Experimental results

Q: What piezoelectric coefficient d14 has been measured for MgSO4(H2O)7?
A: -2.1 pC/N.